Values from experiment

composition & method & transition pressure [kbar] \\
\hline
Ce (Fm-3m, γ (fcc), to alpha phase, also fcc, 18% volume change) & experiment & 7.5 \\